Measured properties

According to lab measurements, Tl (0 K) has a cohesive energy of 182.8 kJ/mol.